Reported measurements

Task: give the experimental result for ZrC (298 K).
Answer: heat capacity 36.509 J/(mol K)

Q: What heat capacity has been measured for FeAl2O4 (Fd-3m, spinel, 298 K)?
A: 128 J/(mol K).

Task: give the experimental result for CaF2 (polycrystal, cast).
Answer: heat capacity 63.3 J/(mol K)

Task: give the experimental result for Cr (mean over range, 273 to 373 K).
Answer: heat capacity 24.1 J/(mol K)

Q: What heat capacity has been measured for GaAs (300 K)?
A: 50.6 J/(mol K).

Q: What heat capacity has been measured for Li (291 K)?
A: 27.3 J/(mol K).

Q: What heat capacity has been measured for Li2TiO3 (A, 298 K)?
A: 109.65 J/(mol K).

Q: What heat capacity has been measured for CdTe (F-43m, zincblende, 298 K)?
A: 50 J/(mol K).

Q: What heat capacity has been measured for Y3Al5O12 (Ia-3d, garnet, 300 K)?
A: 372 J/(mol K).

Task: give the experimental result for Ag2Se (298 K).
Answer: heat capacity 81.76 J/(mol K)

Task: give the experimental result for Cr3C2 (297 K).
Answer: heat capacity 90 J/(mol K)

Q: What heat capacity has been measured for Ge (diamond cubic, 293 K)?
A: 22.2 J/(mol K).